Measurements on YB2 (P6/mmm, AlB2 type, along c, 293 to 873 K) yield a linear thermal expansion coefficient of 8.5 10⁻⁶/K.